{"formula": "Sr10Ce2Ti13O40 (ceramic, microwave frequency)", "source": "experimental", "static permittivity": 179}
{"formula": "KH2PO4 (unclamped, low frequency, in the basal plane)", "source": "experimental", "static permittivity": 42}
{"formula": "Yb2O3 (film, cubic, thin film)", "source": "experimental", "static permittivity": 14}
{"formula": "SrO (ceramic, at 1 MHz)", "source": "experimental", "static permittivity": 13.3}